composition	unit cell (measured)
Li (bcc)	a = 3.49 Å
TaC (Fm-3m, halite type)	a = 4.457 Å
W2B (γ, tetragonal)	a = 5.564 Å, c = 4.74 Å
CdS (β (cubic))	a = 5.818 Å
Fe(OH)3 (bernalite)	a = 7.54 Å, b = 7.56 Å, c = 7.56 Å
Na1.55K0.35Mg1.64Ca0.07Sr0.04Ba0.07Fe0.04Al5.81Si30.22O72(H2O)21.01 (ferrierite, natural sample, analysed composition)	a = 19.164 Å, b = 14.151 Å, c = 7.496 Å
Sc6Ni16Ge7 (Fm-3m, Mg6Cu16Si7 type)	a = 11.663 Å
Cl (orthorhombic, 113 K)	a = 8.21 Å, b = 4.5 Å, c = 6.29 Å
LaFeO3 (powder, orthoferrite)	a = 5.563 Å, b = 7.855 Å, c = 5.553 Å
OsPAs (marcasite)	a = 5.24 Å, b = 6.02 Å, c = 2.96 Å
Ni(OH)2 (hexagonal)	a = 3.123 Å, c = 4.604 Å
NiSbS (ullmannite, natural mineral, Salchendorf, Siegen)	a = 5.899 Å
Mg(OH)2 (P-3m1, C6 type)	a = 3.14 Å, c = 4.76 Å
Na3Mg4AlSi8O22(OH)2 (eckermannite, 298 K)	a = 9.76 Å, b = 17.89 Å, c = 5.28 Å
CoRbPO4 (room-temperature form, NH4LiSO4-type framework)	a = 8.862 Å, b = 5.431 Å, c = 8.997 Å
AgI (F-43m, zincblende, form listed as stable above 146 C)	a = 6.493 Å